formula & method & hyperfine field [T] \\
\hline
BaFe12O19 (P63/mmc, M structure (magnetoplumbite), octahedral site, 6 ions, spin up, for Fe, 300 K) & experiment & 41.5 \\
BaFe10Mn2O19 (hexaferrite, 4f2 site, for Fe, 80 K) & experiment & 53.1 \\
Fe (119Sn probe in Fe host, for Sn, 100 K) & experiment & 8.1 \\
NpP (site II, for Np, 4.2 K) & experiment & 420 \\
BaFe11MnO19 (powder, hexaferrite, 4f1 site, for Fe, 300 K) & experiment & 47.7 \\
MnFe2O4 (polycrystal, smaller-field, stronger of two overlapping sextets, for Fe, 293 K) & experiment & 45 \\
Fe2Te3O9 (for Fe) & experiment & 52.5 \\
Fe0.88N0.12 (α' martensite, site 0 (no N near neighbours), virgin martensite, for Fe) & experiment & 37 \\
TmS (for Tm) & experiment & 355 \\
Fe2.977O4 (powder, magnetite, octahedral Fe2.5+ site, cation-deficient, for Fe, 623 K) & experiment & 34.6 \\
Gd3Ni7B2 (2(c) site, for Gd) & experiment & 21.5 \\
FeOOH (Pnma, goethite (α), for Fe, 77 K) & experiment & 50 \\
Gd1.14Fe4B4 (Gd site, no applied field, for Gd, 4.2 K) & experiment & 23.4 \\
FeGe (powder, hexagonal, for Fe, 360 K) & experiment & 8.7 \\
PrCo4B (6i site, second of two split lines, for Co, 4.2 K) & experiment & 1 \\
CoFe2O4 (Fd-3m, spinel, A site, at 0 K, for Fe, 0 K) & experiment & 51.1 \\
Fe3O4 (magnetite, tetrahedral A site, in sea-water outer corrosion layer, for Fe, 295 K) & experiment & 48.5 \\
BaFe11.5Mn0.5O19 (powder, hexaferrite, 2b site, for Fe, 300 K) & experiment & 40.2 \\
Er3Fe5O12 (garnet, octahedral B site, for Fe) & experiment & 55 \\
Fe (for Fe) & experiment & 34.2 \\
GdZn (dilute 119Sn impurity in host, for Sn, 5 K) & experiment & 36.6 \\
Ni (at dilute Ta impurity in Ni host, approximate, for Ta) & experiment & 9 \\
Y2Fe14B (4e site, for Fe, 4.2 K) & experiment & 32 \\
Ho2Co7B3 (Co 6i2 site, first of two signals, for Co, 4.2 K) & experiment & 1.37 \\
La0.2Ca0.8FeO2.6 (tetrahedral site, for Fe, 295 K) & experiment & 43.1 \\
GdMn2 (for Gd) & experiment & 27 \\
Dy (for Dy, 1.4 K) & experiment & 572.9 \\
Fe8O8(OH)6SO4 (schwertmannite, poorly crystalline, hydrated, variable sulfate, for Fe, 4.2 K) & experiment & 45.4 \\
Zn0.3Fe2.7O4 (powder, spinel, octahedral B site, average of field distribution, fine co-precipitated powder, for Fe, 298 K) & experiment & 39.9 \\
Fe (Fm-3m, γ (fcc), γ-iron precipitates in copper, for Fe, 4.2 K) & experiment & 2.7 \\
FePt (polycrystal, L1_0, phase in multiphase ribbon annealed at 600 C, for Fe, 298 K) & experiment & 27.6 \\
Y2Fe17 (R-3m, Th2Zn17 type, 6c site, for Fe, 77 K) & experiment & 32.1 \\